As measured, Al (polycrystal, as-cast, grain size 1600 um) is found to have a Vickers hardness of 23.5 kgf/mm².